Measured properties

| composition | unit cell, measured |
|---|---|
| Ti3SiC2 | a = 3.07 Å, c = 17.67 Å |
| La0.45Nd0.05Ca0.5MnO3 (polycrystal) | a = 5.415 Å, b = 7.647 Å, c = 5.424 Å |
| PbAs2S4 (skleroklas, orthorhombic pseudocell, Z = 4) | a = 19.62 Å, b = 7.89 Å, c = 4.19 Å |
| LiInSe2 (as-grown yellow crystal) | a = 7.192 Å, b = 8.412 Å, c = 6.793 Å |
| IF4SbF6 (tetragonal) | a = 5.892 Å, c = 10.255 Å |
| PrOs4P12 (Im-3, filled skutterudite) | a = 8.071 Å |
| Fe2Al2(UO2)2(PO4)4(SO4)(OH)2(H2O)20 (coconinoite) | a = 12.45 Å, b = 12.96 Å, c = 17.22 Å |
| K3EuSi2O7 | a = 9.956 Å, c = 14.455 Å |
| Ir3Ga5 (chimney-ladder, tP32) | a = 5.823 Å, c = 14.2 Å |
| BaAl2Si2O8 (celsian) | a = 8.65 Å, b = 13.13 Å |
| Pb10Te6O20(OH)14(SO4)(H2O)5 (schieffelinite, orthorhombic) | b = 19.583 Å |
| Al6Si2O13 (mullite) | b = 7.682 Å, c = 2.886 Å |
| In3AsS3 (cubic) | a = 10.796 Å |
| MnPSe3 (R-3, 100 K) | a = 6.394 Å, c = 20.019 Å |
| FeF3 (R-3c, VF3 type) | a = 5.196 Å, c = 13.33 Å |
| PuAl2 (Fd-3m, Cu2Mg type, Pu-rich) | a = 7.838 Å |
| CoSb1.5Ge0.75Te0.75 (Im-3, polycrystal, skutterudite) | a = 8.894 Å |
| Mg0.5Mn0.5Fe2O4 (Fd-3m, ceramic, spinel, quenched from 1400 C) | a = 8.455 Å |
| LaMn2O5 | a = 7.67 Å, b = 8.66 Å, c = 5.72 Å |
| MnTiO3 (R3c, LiNbO3 structure (MnTiO3 II)) | a = 5.205 Å, c = 13.7 Å |
| Ir2La (Fd-3m, C15 Cu2Mg type) | a = 7.688 Å |
| CaZn5 (P6/mmm, CaCu5 type) | a = 5.427 Å, c = 4.199 Å |
| Tm3Ni7B2 (P63/mmc, 298 K) | c = 14.31 Å |
| SnF4 (I4/mmm, SnF4 type) | a = 4.048 Å, c = 7.93 Å |